When La2S3 (I-43d, γ, Th3P4-defect structure) is measured, the density is 4.93 g/cm³.
When Ag (polycrystal, vacuum-distilled, 293 K) is measured, the density is 10.492 g/cm³.
When S (rhombic) is measured, the density is 2.08 g/cm³.
When Ca1.46AlSi0.55O6H3.78 (Ia-3d, katoite hydrogarnet, X-ray density) is measured, the density is 2.887 g/cm³.
When Mo (specific gravity relative to water at 4 C) is measured, the density is 10.2 g/cm³.
When Cu5LuS4 (hexagonal Cu5RTe4 type) is measured, the density is 5.6 g/cm³.
When Rb (Im-3m, bcc, 5 K) is measured, the density is 1.629 g/cm³.
Researchers measured Ni3B (298 K) and found that its density is 8.17 g/cm³.
Researchers measured LiMnVF6 (trigonal, LiMnGaF6 type) and found that its density is 3.705 g/cm³.
Researchers measured NaMnPO4 (natrophilite) and found that its density is 3.41 g/cm³.
When TiH2 (tetragonal) is measured, the density is 3.9 g/cm³.
When Na2SO3 (hexagonal, listed as specific gravity, 288 K) is measured, the density is 2.633 g/cm³.